Reported measurements

Task: give the experimental result for FeAl2O4 (Fd-3m, polycrystal, spinel, Hill average from single-crystal data).
Answer: longitudinal speed of sound 8.67 km/s